| compound | unit cell, experimental |
|---|---|
| VO2 (P42/mnm, rutile type) | a = 4.55 Å, c = 2.85 Å |
| GdBa2Cu3O7 (orthorhombic 123) | c = 11.62 Å |
| Ag8GeS6 (argyrodite, orthorhombic) | a = 15.15 Å, b = 7.48 Å, c = 10.59 Å |
| Bi2Sr2CaCu2O8 (oxygen excess, O8+x) | a = 5.4 Å, b = 5.41 Å, c = 30.78 Å |
| NaF (Fm-3m, NaCl structure, 293 K) | a = 4.63 Å |
| Pd0.503Ag0.497 (50 wt% Ag, homogenized, 300 K) | a = 3.98 Å |
| K2Sr(PO3)4 (I-4, tetragonal) | a = 7.45 Å, c = 10.17 Å |
| LuFe4B (P6/mmm, CeCo4B type, 298 K) | c = 6.97 Å |